Reported measurements

Researchers measured CdS (self-diffusion, Cd pressure 4 atm, only two temperatures, for S) and found that its activation energy of diffusion is 1.9 eV.
Researchers measured Si (for Se, 1273 to 1583 K) and found that its activation energy of diffusion is 2.6 eV.
When AgI (for Ag, 373 to 413 K) is measured, the activation energy of diffusion is 0.84 eV.
Researchers measured Al2O3 (lattice diffusion, for Al) and found that its activation energy of diffusion is 4.9334 eV.
Researchers measured HgSe (for Hg) and found that its activation energy of diffusion is 0.5 eV.
Researchers measured Pd (effective value, vacancies and di-vacancies together, for Pd) and found that its activation energy of diffusion is 2.76 eV.
When Si (amorphous, film, hydrogenated amorphous silicon (a-Si:H), approximate value, for H) is measured, the activation energy of diffusion is 1.5 eV.
Researchers measured InP (F-43m, zincblende, for In) and found that its activation energy of diffusion is 3.85 eV.
Researchers measured Ag (bulk self-diffusion, for Ag) and found that its activation energy of diffusion is 1.908 eV.
When Ge (for Al) is measured, the activation energy of diffusion is 3.24 eV.
Researchers measured SiO2 (amorphous, film, Sb2O5 vapor, O2 + N2, for Sb) and found that its activation energy of diffusion is 8.75 eV.
When ZnS (for Cu, 743 to 1023 K) is measured, the activation energy of diffusion is 0.79 eV.